Experimental results

| compound | bond length [Å], experimental |
|---|---|
| K2PtCl6 (Fm-3m, K2PtCl6 type, for K-Cl) | 3.428 |
| EuNi2P2 (I4/mmm, ThCr2Si2 type, for Ni-Ni) | 2.79 |
| HfSiO4 (I41/amd, hafnon, four longer bonds of HfO8 unit, for Hf-O) | 2.24 |
| LiCaSn (hP9-LiCaSn type, shortest intralayer, for Li-Sn) | 2.939 |